compound, source, density [g/cm³]
"Zn (P63/mmc, hcp, 298 K)", experimental, 7.1
"FeSO4(H2O)7 (melanterite, specific gravity of mineral)", experimental, 1.9
"Ca10(SiO4)3(SO4)3F2 (fluorellestadite, calculated from X-ray cell)", experimental, 3.1
NaCa5Zr4Si16O40(OH)11(H2O)8 (loudounite), experimental, 2.5
"PbCuAsS3 (Pmmn, seligmanite, measured specific gravity)", experimental, 5.4
K2(UO2)6O4(OH)6(H2O)8 (compreignacite), experimental, 5
"UO3(H2O) (Pbca, β)", experimental, 5.7
KCl (given as specific gravity), experimental, 2
"Pb (solid at melting point, 600.61 K)", experimental, 11
"SiC (ceramic, hot isostatically pressed, 0% open porosity)", experimental, 3.2
"Be4B (tetragonal, theoretical density)", experimental, 1.9
Pu2Ge3 (distorted AlB2 type), experimental, 10
BaGe4O9 (hexagonal), experimental, 5.1
FePO4(H2O)2 (phosphosiderite), experimental, 2.8
"Na4.24Ag1.76Ge2Se7 (monoclinic, X-ray density)", experimental, 4.3
CuFeS2 (chalcopyrite), experimental, 4.3
"CdAl2Te4 (tetragonal, calculated from lattice parameters)", experimental, 5.1
"NH4Cl (Pm-3m, sal ammoniac)", experimental, 1.5
Te (293 K), experimental, 6.2
"FeCr2O4 (Fd-3m, chromite)", experimental, 5.1
"Rh50Al47Cu3 (Pm-3m, CsCl-type B2)", experimental, 8.1
"MnFe2(PO4)2(OH)2(H2O)8 (P-1, laueite, X-ray density from cell)", experimental, 2.6
"Te (hexagonal, 298 K)", experimental, 6.2
"Se (γ, hexagonal (A8))", experimental, 4.8
Cu(UO2)2(PO4)2(H2O)8 (torbernite), experimental, 3.2
"MnO2 (Pnma, ramsdellite, X-ray density)", experimental, 4.9
"Ni0.478Sn0.522 (P63/mmc, film, NiAs type, electrodeposited, metastable single phase)", experimental, 8.7
"Ti (hcp, 293 K)", experimental, 4.5
P2O4 (molecular formula P4O8), experimental, 2.5
"Pb5(VO4)3Cl (P63/m, vanadinite)", experimental, 6.9
"CuGaS2 (I-42d, gallite, X-ray density)", experimental, 4.4
Ge2As2S6 (amorphous), experimental, 3.1